Task: give the experimental result for Hf (P63/mmc, α (hcp), for O).
Answer: activation energy of diffusion 212.6 kJ/mol

Task: give the experimental result for Ce (δ (bcc), for Ce, 1018 to 1064 K).
Answer: activation energy of diffusion 84.7 kJ/mol

Task: give the experimental result for Mo (for Y, 1473 to 1873 K).
Answer: activation energy of diffusion 214.8 kJ/mol

Q: What activation energy of diffusion has been measured for Zr0.9564Sn0.0436 (for Zr, 1273 to 1523 K)?
A: 209 kJ/mol.